Measured properties

compound, source, activation energy of diffusion [kcal/mol]
"K (polycrystal, for Au, 279 to 326 K)", measured, 3.23